formula, source, Young's modulus [GPa]
"SiC (ceramic, sintered SiC)", measured, 410
Cd (hexagonal), measured, 55.2